Experimental results

| formula | pressure derivative of the bulk modulus, experimental |
|---|---|
| Si3N4 (α) | 4 |
| RbBr (220 K) | 5.345 |